Measured properties

Cs3V2Cl9 (for V, 300 K) was studied experimentally, and its effective paramagnetic moment equals 2.7 μB.